{"formula": "Li2GeO3 (293 K)", "source": "lab-measured", "elastic constant C13 [GPa]": 42}
{"formula": "LiNbO3 (trigonal, adiabatic, 298 K)", "source": "lab-measured", "elastic constant C13 [GPa]": 60}
{"formula": "Gd (hexagonal, 298 K)", "source": "lab-measured", "elastic constant C13 [GPa]": 21.3}
{"formula": "Ca3(VO4)2 (R3c, II, trigonal)", "source": "lab-measured", "elastic constant C13 [GPa]": 48.87}